Experimental results

Q: What Knoop hardness has been measured for GaAs (298 K)?
A: 731 kgf/mm².

Task: give the experimental result for C (diamond, approximate value).
Answer: Knoop hardness 7000 kgf/mm²

Q: What Knoop hardness has been measured for NaF (along [100])?
A: 60 kgf/mm².

Q: What Knoop hardness has been measured for Al2O3 (ceramic, 100 g load, hot pressed)?
A: 2050 kgf/mm².

Task: give the experimental result for C (Fd-3m, diamond).
Answer: Knoop hardness 7750 kgf/mm²

Task: give the experimental result for W.
Answer: Knoop hardness 350 kgf/mm²

Q: What Knoop hardness has been measured for TaZr3C4 (100 g load)?
A: 1385 kgf/mm².

Task: give the experimental result for CaF2 (along [110]).
Answer: Knoop hardness 160 kgf/mm²

Task: give the experimental result for AgCl.
Answer: Knoop hardness 9.5 kgf/mm²

Q: What Knoop hardness has been measured for SiC (P63mc, (10-10) face, 6H, 100 g load, indenter perpendicular to c axis)?
A: 2700 kgf/mm².

Task: give the experimental result for Al (Fm-3m, (111) face, fcc, along [1-10]).
Answer: Knoop hardness 17 kgf/mm²

Task: give the experimental result for TiC (approximate, 120 g load).
Answer: Knoop hardness 2600 kgf/mm²

Task: give the experimental result for Si.
Answer: Knoop hardness 850 kgf/mm²

Task: give the experimental result for BN (cubic).
Answer: Knoop hardness 4600 kgf/mm²

Q: What Knoop hardness has been measured for Mg3Si4O10(OH)2 (talc, average over a range of values)?
A: 21 kgf/mm².

Task: give the experimental result for MgSe (Fm-3m, rock salt).
Answer: Knoop hardness 152 kgf/mm²

Task: give the experimental result for CrB.
Answer: Knoop hardness 2140 kgf/mm²

Task: give the experimental result for SiC (F-43m, β (zincblende), 298 K).
Answer: Knoop hardness 3300 kgf/mm²

Q: What Knoop hardness has been measured for Cr3C2?
A: 1800 kgf/mm².

Q: What Knoop hardness has been measured for ThC (cubic)?
A: 1000 kgf/mm².

Task: give the experimental result for ZnSe.
Answer: Knoop hardness 137 kgf/mm²

Task: give the experimental result for SiC (ceramic, 2 kg load, hot pressed).
Answer: Knoop hardness 1905 kgf/mm²

Task: give the experimental result for ZnS (polycrystal, pressure-sintered Irtran-2).
Answer: Knoop hardness 250 kgf/mm²

Q: What Knoop hardness has been measured for TaB2 (100 g load)?
A: 2600 kgf/mm².

Q: What Knoop hardness has been measured for C (diamond, typical value)?
A: 7575 kgf/mm².

Q: What Knoop hardness has been measured for ThB4 (tetragonal)?
A: 2700 kgf/mm².

Q: What Knoop hardness has been measured for MnS (Fm-3m, (001) face, rocksalt, along [110])?
A: 183 kgf/mm².

Task: give the experimental result for TiN (film, approximate, PACVD at 650 °C and 550 V, HK0.01).
Answer: Knoop hardness 2400 kgf/mm²

Q: What Knoop hardness has been measured for LiF (600 g load)?
A: 108 kgf/mm².

Q: What Knoop hardness has been measured for ZrC (face-centred cubic, 673 K)?
A: 1000 kgf/mm².

Task: give the experimental result for SiC (100 g load).
Answer: Knoop hardness 2150 kgf/mm²

Q: What Knoop hardness has been measured for CdTe (polycrystal, hot-pressed)?
A: 40 kgf/mm².